Reported measurements

Experiment gives NiP2 (relative to white phosphorus, 298 K) a formation enthalpy of -129.3 kJ/mol.

Experiments find that CsBO2 (298.15 K) has a formation enthalpy of -976.8 kJ/mol.

Experiment gives P (red, relative to white phosphorus, 298 K) a formation enthalpy of -18.4 kJ/mol.

Experiments find that TlF (Fmmm, orthorhombic, 298 K) has a formation enthalpy of -312.5 kJ/mol.

Experiments find that CeO2 (Fm-3m, cerianite, 298.15 K) has a formation enthalpy of -1089 kJ/mol.

Experiments find that CuCl2 (298 K) has a formation enthalpy of -217 kJ/mol.

Experiment gives FeB (orthorhombic) a formation enthalpy of -71.2 kJ/mol.

Experiment gives TeO2 (298 K) a formation enthalpy of -322.6 kJ/mol.

Experiments find that (NH4)2SO4 (298 K) has a formation enthalpy of -1179.3 kJ/mol.

Experiments find that HgS (β, cubic) has a formation enthalpy of -54 kJ/mol.

Experiments find that UO3 (orthorhombic, 298 K) has a formation enthalpy of -1219 kJ/mol.

Experiment gives PbF2 (alpha, 298.15 K) a formation enthalpy of -676.97 kJ/mol.